{"formula": "MgAl2O4 (spinel, approximate, phase has a composition range)", "source": "measured", "melting point [°C]": 2100}
{"formula": "W2C (hexagonal)", "source": "measured", "melting point [°C]": 2800}
{"formula": "Be3N2 (Ia-3, Tl2O3 type, approximate)", "source": "measured", "melting point [°C]": 2200}
{"formula": "KAlSi3O8 (feldspar, incongruent, to leucite and liquid)", "source": "measured", "melting point [°C]": 1150}
{"formula": "CoSi2 (Fm-3m, CaF2 type)", "source": "measured", "melting point [°C]": 1330}
{"formula": "K7.2Sm3.6(SO4)9 (congruent)", "source": "measured", "melting point [°C]": 1050}
{"formula": "Cd", "source": "measured", "melting point [°C]": 322}
{"formula": "LiF (α)", "source": "measured", "melting point [°C]": 848}